Experimental results

## InAs (along [100], 293 K)
Experimental results
longitudinal speed of sound: 3.84 km/s

## CdTe (cubic, along [111], 293 K)
Experimental results
longitudinal speed of sound: 3.44 km/s

## Y3Al5O12 (garnet, along [110], 298 K)
Experimental results
longitudinal speed of sound: 8.6167 km/s

## SiC (ceramic, average over several tests)
Experimental results
longitudinal speed of sound: 12.2 km/s

## LiCl (Fm-3m, rock salt, Hill average of single-crystal constants, 300 K)
Experimental results
longitudinal speed of sound: 5.17 km/s

## KF (Fm-3m, rock salt, Hill average of single-crystal constants, 295 K)
Experimental results
longitudinal speed of sound: 4.618 km/s

## PbMoO4 (along c)
Experimental results
longitudinal speed of sound: 3.75 km/s

## MgAl7O11.5 (Fd-3m, spinel, along [110])
Experimental results
longitudinal speed of sound: 10.3 km/s

## LiIO3 (along [100])
Experimental results
longitudinal speed of sound: 4.3 km/s

## Al2O3 (sapphire, along c)
Experimental results
longitudinal speed of sound: 11.1 km/s

## CaCO3 (R-3c, calcite, Hill average from measured single-crystal stiffnesses, 298 K)
Experimental results
longitudinal speed of sound: 6.571 km/s

## Ge (along [111], 293 K)
Experimental results
longitudinal speed of sound: 5.56 km/s

## BaTiO3 (ceramic, poled, thickness mode, 313 K)
Experimental results
longitudinal speed of sound: 5 km/s

## GaSb (along [111], 293 K)
Experimental results
longitudinal speed of sound: 4.51 km/s

## Pd
Experimental results
longitudinal speed of sound: 4.57 km/s

## CaCO3 (R-3c, calcite, along [-12-10])
Experimental results
longitudinal speed of sound: 7.3 km/s

## Ni (commercially pure)
Experimental results
longitudinal speed of sound: 5.639 km/s

## Al2O3 (R-3c, polycrystal, α-corundum structure, bulk density 3.974 g/cm3)
Experimental results
longitudinal speed of sound: 10.85 km/s

## KCl (along [110], 298 K)
Experimental results
longitudinal speed of sound: 4.1 km/s

## MgO (ceramic, hot-pressed, over 99% dense)
Experimental results
longitudinal speed of sound: 9.81 km/s

## Mg1.86Fe0.14SiO4 (olivine, along [001])
Experimental results
longitudinal speed of sound: 8.427 km/s

## B4C (ceramic, density 2.52 g/cm3)
Experimental results
longitudinal speed of sound: 13.42 km/s

## Pb
Experimental results
longitudinal speed of sound: 2.21 km/s

## H2O (P63/mmc, ice Ih, 253.15 K)
Experimental results
longitudinal speed of sound: 3.91 km/s